formula, source, second-harmonic coefficient [pm/V]
LiGaO2 (d32), experimental, -0.14
LiNbO3 (d33), experimental, -25
"GaSe (hexagonal, d22 (= -d21 = -d16))", experimental, 54
"KH2AsO4 (at 1058.2 nm, tetragonal, d14)", experimental, 0.55